Experimental results

Measurements on InP yield a static permittivity of 12.55. By experiment, one obtains for Zr0.8Sn0.2TiO4 (ceramic, microwave frequency, hot forged at 1350 °C) a static permittivity of 38. By experiment, one obtains for BaTiO3 (constant stress, [111]-poled multidomain, 40 um domains, along [111], 298 K) a static permittivity of 2185. Measurements on LiF (at 100 Hz to 10 MHz, 298 K) yield a static permittivity of 9. By experiment, one obtains for Al2O3 (ceramic, at microwave frequency) a static permittivity of 10.1. By experiment, one obtains for H2O (P63/mmc, ice I (hexagonal), at 3 kHz, 272 K) a static permittivity of 79. Measurements on Pb0.85Ca0.05Sr0.10Ti0.90Fe0.10O3 (ceramic, poled at 6 kV/mm, constant stress, along poling axis, along c) yield a static permittivity of 200. By experiment, one obtains for BaTiO3 (ceramic, poled, clamped (constant strain), perpendicular to poling direction) a static permittivity of 1260. Measurements on LiTaO3 (LiNbO3 type) yield a static permittivity of 47.